Experimental results

| formula | formation enthalpy [kcal/mol], measured |
|---|---|
| TeO2 (298 K) | -77.3 |
| VO2Cl (298 K) | -183 |
| NbO2 (tetragonal, TiO2 type, 298 K) | -190.9 |
| Cd(NO3)2(H2O)4 (298 K) | -394.02 |
| Nd2Se3 (298 K) | -225 |
| MnCl2 (298 K) | -113 |
| AgIO3 | -41.8 |
| AuF3 (298 K) | -86.9 |
| CoAl (298 K) | -26.4 |
| ZnSO4 (298 K) | -229.6 |
| CsBr (relative to gaseous bromine, 298 K) | -101.2 |
| NaF (Fm-3m, rock salt) | -136 |
| RbF (from solid metal and gaseous halogen) | -133.2 |
| Mg3N2 (from heat of explosion of lead azide-metal powder mixtures) | -110.7 |
| PbO (red, 298 K) | -52.4 |
| K2CrO4 (SOL-A, 298 K) | -331.2 |